{"formula": "Bi3.1Nd0.9Ti3O12 (ceramic)", "source": "measured", "static permittivity": 179}
{"formula": "Pb0.5Ca0.5Li0.25Nb0.75O3 (ceramic, microwave frequency)", "source": "measured", "static permittivity": 78}
{"formula": "CuGaS2 (tetragonal, along c)", "source": "measured", "static permittivity": 10}
{"formula": "WO3 (film, evaporated film, 298 K)", "source": "measured", "static permittivity": 20}
{"formula": "Ni0.2Ta0.4Ti0.4O2 (ceramic, microwave frequency)", "source": "measured", "static permittivity": 49.6}
{"formula": "LiNbO3 (trigonal, constant stress, along c)", "source": "measured", "static permittivity": 28.5}
{"formula": "CdSe (along c)", "source": "measured", "static permittivity": 9.38}
{"formula": "Ca0.268Sm0.433Li0.165TiO3 (ceramic, microwave frequency)", "source": "measured", "static permittivity": 95.5}
{"formula": "ZnSe (F-43m, zincblende, 300 K)", "source": "measured", "static permittivity": 9.3}
{"formula": "BaTiO3 (298 K)", "source": "measured", "static permittivity": 1200}
{"formula": "CaMoO4 (ceramic, at microwave frequency)", "source": "measured", "static permittivity": 10.8}
{"formula": "MgFe2O4 (Fd-3m, spinel, microwave ferrite material)", "source": "measured", "static permittivity": 8.5}
{"formula": "K0.44Na0.52Li0.04Nb0.86Ta0.10Sb0.04O3 (ceramic, textured, by reactive templated grain growth)", "source": "measured", "static permittivity": 1570}
{"formula": "CdSe (hexagonal (6mm), unclamped, in the basal plane)", "source": "measured", "static permittivity": 9.7}
{"formula": "PbSc0.275Ta0.275Ti0.45O3 (ceramic, constant stress, near morphotropic phase boundary)", "source": "measured", "static permittivity": 4000}
{"formula": "S (at 100-1000 Hz, along b, 298 K)", "source": "measured", "static permittivity": 3.95}